Laboratory data

Researchers measured Gd2Fe14B (tetragonal R2Fe14B) and found that its Curie temperature is 661 K.
When Pt0.524Ni0.476 is measured, the Curie temperature is 75 K.
When SrFe12O19 (P63/mmc, magnetoplumbite (M-type)) is measured, the Curie temperature is 750 K.
When Fe1.7Mn1.3Si (approximate, extrapolated hyperfine field) is measured, the Curie temperature is 165 K.
When GdAl2 (Fd-3m, cubic Laves, approximate) is measured, the Curie temperature is 160 K.
Researchers measured Fe1.3Sn (P63/mmc, Ni2In type) and found that its Curie temperature is 676 K.
Researchers measured Mn2TiO4 (Fd-3m, β, cubic spinel) and found that its Curie temperature is 78 K.
When La0.4Sm0.3Ca0.3MnO3 is measured, the Curie temperature is 109 K.
When V0.6Cr2.4S4 (C2/m, monoclinic) is measured, the Curie temperature is 7 K.
Researchers measured Cr2Ge2Te6 (bulk, approximate) and found that its Curie temperature is 61 K.
Researchers measured Ti2FeRu3Rh2B2 (P4/mbm, approximate) and found that its Curie temperature is 285 K.
Researchers measured Ce3Fe27.5V1.5H6.5 (C2/m, powder) and found that its Curie temperature is 461 K.
Researchers measured Fe0.48Rh0.52 (ferromagnetic phase, antiferromagnetic below 350 K) and found that its Curie temperature is 675 K.
Researchers measured Ni43Co7Mn39Sn11 (austenite (Heusler parent phase), Curie point of the austenite parent phase) and found that its Curie temperature is 402 K.
When Ca3Sb1.5Fe3.5O12 is measured, the Curie temperature is 55 K.
When Co0.6Zn0.4Fe2O4 (ferrimagnetic Néel point) is measured, the Curie temperature is 513 K.
When Y2Co13SiB is measured, the Curie temperature is 777 K.
Researchers measured BiMnO3 (approximate) and found that its Curie temperature is 110 K.
When NdIrSi (P213, LaIrSi (ZrOS) type) is measured, the Curie temperature is 10 K.
Researchers measured Nd5Fe2B6 and found that its Curie temperature is 64.5 K.
Researchers measured CeSi1.8 and found that its Curie temperature is 9 K.
When SmFe10V2 is measured, the Curie temperature is 610 K.
When Ce3Al11 is measured, the Curie temperature is 6.2 K.
When Ni2MnSn (Fm-3m, L2_1 Heusler) is measured, the Curie temperature is 360 K.
When GaV5Se9 (powder) is measured, the Curie temperature is 21 K.
When Fe3W3N (polycrystal, eta-6 carbide type) is measured, the Curie temperature is 110 K.
Researchers measured Fe16N2 (α'') and found that its Curie temperature is 810 K.
When Er (approximate, conical ferromagnetic to antiferromagnetic transition) is measured, the Curie temperature is 20 K.
Researchers measured Nd0.5Sr0.5MnO3 (paramagnetic insulator to ferromagnetic metal on cooling) and found that its Curie temperature is 240 K.
When Fe(Rh0.916Ir0.084)1.08 is measured, the Curie temperature is 630 K.
When Nd0.62Pb0.38MnO3 is measured, the Curie temperature is 175 K.
Researchers measured Er (hexagonal, transition from antiferromagnetic phase on cooling) and found that its Curie temperature is 20 K.